(Ni(OH)2)4NiO(OH) (powder, rhombohedral, C19 (CdCl2) related, hexagonal cell) was studied experimentally, and its unit cell equals a = 3.07 Å, c = 23.2 Å.

As measured, Co(OH)2 (P-3m1, β, CdI2 type) is found to have a unit cell of a = 3.173 Å, c = 4.64 Å.

Cu5FeS4 (bornite, low-temperature tetragonal) was studied experimentally, and its unit cell equals c = 21.88 Å.

SrCl2 was studied experimentally, and its unit cell equals a = 6.99 Å.

Li0.42Mg0.23Fe2.35O4 (powder, spinel) was studied experimentally, and its unit cell equals a = 8.341 Å.

As measured, Pr0.64Ca0.36MnO3 (polycrystal) is found to have a unit cell of a = 5.413 Å, b = 5.442 Å, c = 7.676 Å.

As measured, C18AlBr3 (stage 2 graphite intercalation compound, c-axis identity period (layer repeat)) is found to have a unit cell of c = 13.4 Å.

As measured, PbTeO3 (triclinic) is found to have a unit cell of a = 7.019 Å, b = 10.617 Å, c = 11.962 Å.

As measured, PbNb2S5 (orthorhombic) is found to have a unit cell of a = 23.28 Å.

PrBa2Cu2.85Al0.15O7 (ceramic, oxygen content 7-δ) was studied experimentally, and its unit cell equals a = 3.92 Å, b = 3.922 Å, c = 11.684 Å.

As measured, Bi1.85Pb0.15Ca2.2Sr1.8Cu3O10 (powder, Bi-2223, orthorhombic, nominal composition, oxygen content 10+delta) is found to have a unit cell of a = 5.41 Å, b = 5.413 Å, c = 37.07 Å.

Tm2PbSe4 (orthorhombic) was studied experimentally, and its unit cell equals a = 12.505 Å, b = 4.063 Å, c = 14.82 Å.

As measured, WB (I41/amd, B_g (MoB type)) is found to have a unit cell of a = 3.097 Å, c = 16.957 Å.

Sm2O2SO4 (powder, orthorhombic) was studied experimentally, and its unit cell equals a = 4.218 Å.

Mn7Si7O21 (pyroxmangite) was studied experimentally, and its unit cell equals a = 6.721 Å, b = 7.603 Å, c = 17.455 Å.

As measured, TiCl4 (monoclinic) is found to have a unit cell of a = 9.7 Å, b = 6.48 Å, c = 9.75 Å.

Ba(Cd0.5Os0.5)O3 (Fm-3m, (NH4)3FeF6 type) was studied experimentally, and its unit cell equals a = 8.325 Å.

Cu1.96S (P43212, tetragonal, metastable phase) was studied experimentally, and its unit cell equals a = 3.996 Å, c = 11.287 Å.

As measured, SrHCl (P4/nmm, PbFCl type) is found to have a unit cell of a = 4.1 Å, c = 6.961 Å.

As measured, La(Ni0.5Ru0.5)O3 (perovskite) is found to have a unit cell of a = 7.9 Å.

MgTe (P63mc, wurtzite) was studied experimentally, and its unit cell equals a = 4.53 Å, c = 7.38 Å.

As measured, ZnSeO3 is found to have a unit cell of a = 6.233 Å, b = 7.2 Å, c = 11.987 Å.

As measured, Co0.25Zn0.75Al2O4 (Fd-3m, spinel) is found to have a unit cell of a = 8.091 Å.

As measured, Th (Im-3m, β, bcc, high-temperature phase) is found to have a unit cell of a = 4.11 Å.

K4MnCl6 (R-3c, chlormanganokalite) was studied experimentally, and its unit cell equals a = 11.94 Å, c = 14.81 Å.

As measured, Mg4Y6(SiO4)6O (P63/m) is found to have a unit cell of a = 9.3 Å, c = 6.63 Å.

As measured, Th0.5Nd0.5O1.75 (Fm-3m, fluorite) is found to have a unit cell of a = 5.592 Å.

As measured, LiHfSe2 is found to have a unit cell of a = 3.715 Å, c = 6.642 Å.

As measured, TaS3 (orthorhombic) is found to have a unit cell of a = 36.791 Å, b = 15.177 Å, c = 3.34 Å.

As measured, FeO(OH) (lepidocrocite) is found to have a unit cell of c = 3.87 Å.

EuFCl (P4/nmm, PbFCl type) was studied experimentally, and its unit cell equals c = 6.945 Å.

As measured, LaEr3S6 (monoclinic) is found to have a unit cell of a = 10.95 Å, b = 11.26 Å, c = 3.98 Å.